## Al2O3 (amorphous, film, approximate, at shallow indentation depth, strong indentation size effect, sputtered film, nanoindentation, 298 K)
Measured results
Young's modulus: 240 GPa

## Si (along [111])
Measured results
Young's modulus: 185 GPa

## Fe (Im-3m, bcc, ingot iron, along [100], 298 K)
Measured results
Young's modulus: 131 GPa

## ZrC (Fm-3m, B1)
Measured results
Young's modulus: 400 GPa

## Pr (polycrystal, 298 K)
Measured results
Young's modulus: 35 GPa

## Si3N4 (film, LPCVD silicon nitride film, CMOS process)
Measured results
Young's modulus: 195 GPa

## ZnTe (F-43m)
Measured results
Young's modulus: 61 GPa

## SiO2 (low cristobalite, 296 K)
Measured results
Young's modulus: 65 GPa